Reported measurements

formula	magnetic order (measured)
CoGeO3	antiferromagnetic
CeTl (CsCl type)	antiferromagnetic
LiCuVO4 (orthorhombically distorted inverse spinel, incommensurate planar spiral, zero field)	antiferromagnetic
Cr2F5	antiferromagnetic
Ni3Pt (Fm-3m, fcc, atomically disordered)	ferromagnetic
NaOsO3 (Pnma, GdFeO3 type perovskite, G-type, spins along c)	antiferromagnetic
Rh1.2Ni0.8MnSn (Fm-3m, L2_1 Heusler)	ferromagnetic
La2LiOsO6 (P21/c, double perovskite)	antiferromagnetic
CuCr2O4 (spinel, Yafet-Kittel type)	ferrimagnetic
NpAl2	ferromagnetic
EuO (Fm-3m, B1 (NaCl))	ferromagnetic
Na2Ni2TeO6	antiferromagnetic
CoO (distorted NaCl type)	antiferromagnetic
HoSb	antiferromagnetic
Yb3Fe5O12 (amorphous)	antiferromagnetic
CaFe2As2 (collinear (stripe) order, wavevector (0,1)pi)	antiferromagnetic